Measured properties

In the laboratory, Cd(OH)1.33Cl0.67 (C6 type (CdI2), hydroxychloride III) shows a unit cell of a = 3.58 Å, c = 5.54 Å.
In the laboratory, Ca11Si4B2O22 shows a unit cell of a = 10.65 Å, b = 55.43 Å, c = 6.89 Å.